Values from experiment

Y2Fe14BN0.317 (P42/mnm, 4e site, for Fe, 300 K) by measurement -> ordered moment 1.15 μB
Ni3Mn (ordered alloy, for Ni) by measurement -> ordered moment 0.3 μB